Reported measurements

When SiC (given as specific gravity) is measured, the density is 3.2 g/cm³. Researchers measured Y6Ga3.33S14 (Ce6Al3.33S14 type) and found that its density is 4.17 g/cm³.